Ni0.97W0.03 (chemical interdiffusion, for W, 1273 to 1589 K) by measurement -> activation energy of diffusion 303.8 kJ/mol
Co0.726Ni0.274 (polycrystal, contains 0.1-0.2 Mg, for Co) by measurement -> activation energy of diffusion 270.5 kJ/mol
Cu (for Ni) by measurement -> activation energy of diffusion 232 kJ/mol
Zr (Zr with 0.89% H, for H, 228 K) by measurement -> activation energy of diffusion 48.5 kJ/mol
Be (for Fe, 973 to 1349 K) by measurement -> activation energy of diffusion 217 kJ/mol
Ag (for Hg, 926 to 1221 K) by measurement -> activation energy of diffusion 160 kJ/mol
Al (for Ni) by measurement -> activation energy of diffusion 145.8 kJ/mol
Nb (for U, 1993 to 2373 K) by measurement -> activation energy of diffusion 321.3 kJ/mol
W (bcc, for W) by measurement -> activation energy of diffusion 585 kJ/mol
Cd (for In, in the basal plane, 433 to 573 K) by measurement -> activation energy of diffusion 70.9 kJ/mol
Al (for Zr, 804 to 913 K) by measurement -> activation energy of diffusion 241.6 kJ/mol
Fe (interstitial, below 0.05% B, for B, 312 to 352 K) by measurement -> activation energy of diffusion 62.76 kJ/mol
Fe (Im-3m, α, for C) by measurement -> activation energy of diffusion 75.78 kJ/mol
Co0.891Ni0.109 (for Co, 1137 to 1321 K) by measurement -> activation energy of diffusion 280.9 kJ/mol
Nb (for H, 300 to 600 K) by measurement -> activation energy of diffusion 10.2 kJ/mol
Be (for Al, 1068 to 1356 K) by measurement -> activation energy of diffusion 168 kJ/mol